- BaTi0.5Ga0.25Nb0.25O3 (ceramic, at microwave frequency): static permittivity (experimental) 86
- SrAl0.5Ta0.5O3 (ceramic, microwave frequency): static permittivity (experimental) 12
- Sn (Fd-3m, α, diamond): static permittivity (experimental) 24
- Ba4.2933Sm9.4044Ti17.2Al0.8O54 (ceramic, microwave frequency): static permittivity (experimental) 72.1